Laboratory data

Q: What static permittivity has been measured for LiCl?
A: 11.1.

Q: What static permittivity has been measured for MgAl2O4 (298 K)?
A: 8.3.

Task: give the experimental result for Ga2O3 (C2/m, β, perpendicular to (001), along c*, 298 K).
Answer: static permittivity 12.4

Q: What static permittivity has been measured for MnS (α)?
A: 20.

Q: What static permittivity has been measured for PbMg0.2233Nb0.4467Ti0.33O3 (ceramic, constant stress, near morphotropic phase boundary)?
A: 5000.

Q: What static permittivity has been measured for Pb0.6Ca0.4(Fe0.5Nb0.5)0.99Zr0.01O3 (ceramic, at microwave (GHz) frequency)?
A: 126.7.

Task: give the experimental result for BaTiO3 (4mm, clamped, in the basal plane).
Answer: static permittivity 2200

Q: What static permittivity has been measured for TiO2 (P42/mnm, rutile, at 1 kHz)?
A: 94.

Q: What static permittivity has been measured for Sr2Bi4Ti5O18 (ceramic, hot-forged, grain-oriented (F about 0.90), field perpendicular to forging axis, 298 K)?
A: 392.

Task: give the experimental result for Ca3TaGa3Si2O14 (langasite type, along c, 290 K).
Answer: static permittivity 24.6

Task: give the experimental result for La0.39Ca0.61(Ca0.11Mg0.08Ti0.81)O3 (ceramic, at 4.7 GHz).
Answer: static permittivity 46

Task: give the experimental result for Ba(Mg0.3333Ta0.6667)O3 (ceramic, at microwave frequencies).
Answer: static permittivity 25

Task: give the experimental result for SiO2 (amorphous, glass, at 1 kHz, 298 K).
Answer: static permittivity 4

Q: What static permittivity has been measured for Ca0.7Y0.3Ti0.7Al0.3O3 (ceramic, at microwave frequency)?
A: 38.

Task: give the experimental result for Ba3MnTa2O9 (ceramic, microwave frequency, sintered in air).
Answer: static permittivity 27

Q: What static permittivity has been measured for La4NdCrTi3O15 (ceramic, at 4.7 GHz)?
A: 33.5.

Task: give the experimental result for Li2B4O7 (clamped (constant strain), along a).
Answer: static permittivity 8.97

Task: give the experimental result for SiO2 (amorphous, vitreous silica, at 1 MHz, low hydroxyl, higher alkali, 573 K).
Answer: static permittivity 3.96

Q: What static permittivity has been measured for KH2PO4 (tetragonal (-42m), in the basal plane)?
A: 42.

Task: give the experimental result for Na0.8Sr0.2Nb0.8Ti0.2O3 (ceramic).
Answer: static permittivity 1450

Q: What static permittivity has been measured for MgAl2O4 (spinel, at 35 GHz, 296 K)?
A: 9.19.

Q: What static permittivity has been measured for Ca3(PO4)2 (ceramic, α, microwave frequency, sintered 1500 C for 8 h)?
A: 9.4.

Task: give the experimental result for Ba0.85Bi0.15Mg0.075Zr0.075Ti0.85O3 (ceramic).
Answer: static permittivity 920

Task: give the experimental result for LaNbO4 (ceramic, sintered at 1250 C).
Answer: static permittivity 19.3